Experimental results

- Cu2MnGeSe4 (orthorhombic, experimental density): density (experimental) 5.3 g/cm³
- KH2PO4 (tetragonal): density (experimental) 2.3 g/cm³